{"formula": "LiNi0.78Co0.1Mn0.1Al0.02O2 (R-3m, powder, α-NaFeO2 type)", "source": "experimental", "unit cell": "a = 2.87 Å, c = 14.211 Å"}
{"formula": "Fe3Al", "source": "experimental", "unit cell": "a = 5.78 Å"}
{"formula": "ZrSiO4 (I41/amd, zircon)", "source": "experimental", "unit cell": "a = 6.58 Å, c = 5.93 Å"}
{"formula": "TaCo2 (Fd-3m, MgCu2 type (C15))", "source": "experimental", "unit cell": "a = 6.72 Å"}
{"formula": "Yb (Fm-3m, fcc, 293 K)", "source": "experimental", "unit cell": "a = 5.481 Å"}
{"formula": "Al2O3 (η, cubic, spinel-related)", "source": "experimental", "unit cell": "a = 7.94 Å"}
{"formula": "MgAl2(SO4)4(H2O)22 (pickeringite)", "source": "experimental", "unit cell": "a = 20.8 Å, b = 24.2 Å, c = 6.18 Å"}
{"formula": "ZnF2(Pb5(CrO4)3SiO4)2 (hemihedrite)", "source": "experimental", "unit cell": "a = 9.497 Å, b = 11.443 Å, c = 10.841 Å"}
{"formula": "Na2SO4 (thenardite)", "source": "experimental", "unit cell": "a = 5.863 Å, b = 12.304 Å, c = 9.821 Å"}
{"formula": "Na2MnB3P2O11(OH)(H2O)0.67 (hexagonal)", "source": "experimental", "unit cell": "a = 11.94 Å, c = 12.098 Å"}
{"formula": "Cu3VS4 (H2_4)", "source": "experimental", "unit cell": "a = 5.38 Å"}
{"formula": "Li22Si5 (F-43m)", "source": "experimental", "unit cell": "a = 18.75 Å"}
{"formula": "DyRh2Ge2 (I4/mmm, CeAl2Ga2 type)", "source": "experimental", "unit cell": "a = 4.104 Å, c = 10.253 Å"}
{"formula": "BaLi2Al2Si2N6 (P4/ncc, tetragonal)", "source": "experimental", "unit cell": "a = 7.828 Å, c = 9.956 Å"}
{"formula": "VF3 (D0_12)", "source": "experimental", "unit cell": "a = 5.17 Å, c = 13.4 Å"}
{"formula": "Rh5B4 (hexagonal)", "source": "experimental", "unit cell": "a = 3.306 Å, c = 20.394 Å"}
{"formula": "Tb2Co7H6.6", "source": "experimental", "unit cell": "a = 5.175 Å, c = 38.482 Å"}
{"formula": "P(CN)3 (I-42d)", "source": "experimental", "unit cell": "a = 14 Å, c = 10.81 Å"}
{"formula": "Tl0.5Pb0.5Sr2Ca2Cu3O9 (P4/mmm, tetragonal)", "source": "experimental", "unit cell": "a = 3.81 Å, c = 15.23 Å"}
{"formula": "Ni60.7Sn39.3 (P63/mmc, InNi2 type, Ni3Sn2 HT, composition from EDX/WDS, annealed at 700 °C, in multiphase sample)", "source": "experimental", "unit cell": "a = 4.134 Å, c = 5.206 Å"}
{"formula": "Ba2AmTaO6 (Ba3WO6 type, cubic)", "source": "experimental", "unit cell": "a = 8.518 Å"}
{"formula": "TlBa2Ca3Cu4O11 (Tl1234, oxygen-deficient)", "source": "experimental", "unit cell": "a = 3.845 Å, c = 19.15 Å"}
{"formula": "NH4I (Fm-3m, NaCl type, phase stable above -17.6 C)", "source": "experimental", "unit cell": "a = 7.24 Å"}
{"formula": "PdSnF6 (R-3, LiSbF6 type)", "source": "experimental", "unit cell": "c = 14.64 Å"}